Reported measurements

compound	bond length (measured) [Å]
Mg0.5Fe0.5Ti2O5 (Cmcm, armalcolite, M2 site, shortest distance, for Ti-O)	1.8